Measured properties

formula & method & unit cell \\
\hline
Ba(Sm0.5Nb0.5)O3 (perovskite, (NH4)3FeF6 structure) & experiment & a = 8.518 Å \\
HoRhO3 (orthorhombic) & experiment & a = 5.23 Å, b = 5.726 Å, c = 7.582 Å \\
KCeO2 (R-3m, α-NaFeO2 type) & experiment & a = 3.66 Å, c = 18.66 Å \\
Al2(UO2)(PO4)2(OH)2(H2O)8 (furongite) & experiment & a = 19.271 Å, b = 14.173 Å, c = 12.316 Å \\
Rb2KTbF7 (cubic, (NH4)3ZrF7 type) & experiment & a = 9.274 Å \\
Ca2Na2La6Si4P2O24(OH)2 (apatite) & experiment & a = 9.62 Å, c = 7.11 Å \\
Pu (β, monoclinic) & experiment & a = 9.227 Å, b = 10.449 Å \\
KAl3Si3O11 (powder, dehydroxylated muscovite, natural muscovite heated to 980 °C) & experiment & a = 5.218 Å, b = 9.185 Å, c = 20.23 Å \\
CoI2 (CdI2 type) & experiment & a = 3.968 Å, c = 6.663 Å \\
Sm3Ga5O12 (Ia-3d, garnet) & experiment & a = 12.42 Å \\
Ni2.07Mn0.93Ga (5M modulated martensite, basic orthorhombic cell, modulation along b, 220 K) & experiment & a = 4.217 Å, b = 4.187 Å, c = 5.548 Å \\
Co (hexagonal) & experiment & a = 2.51 Å \\
Ne (Fm-3m, fcc, 20.4 K) & experiment & a = 4.5 Å \\
TiO1.06 (powder, cubic, quenched from 1000 C, vacancy-containing, 298 K) & experiment & a = 4.173 Å \\
B29N (tetragonal, I-tetragonal boron type) & experiment & a = 8.87 Å, c = 5.13 Å \\
Cu3As (I-43d, domeykite) & experiment & a = 9.611 Å \\